Measured properties

By experiment, one obtains for Mg0.49Zn0.51O (film, hexagonal, epitaxial on c-plane sapphire with ZnO buffer) a unit cell of c = 5.14 Å. Measurements on NiGe (orthorhombic) yield a unit cell of a = 5.81 Å, b = 5.38 Å, c = 3.43 Å. Measurements on SnSe (powder, β, TlI type, high temperature, printed as both 825 and 835 K) yield a unit cell of a = 4.31 Å, b = 11.71 Å, c = 4.32 Å. By experiment, one obtains for MnSn(OH)6 (P42/n, tetrawickmanite) a unit cell of a = 7.79 Å, c = 7.8 Å.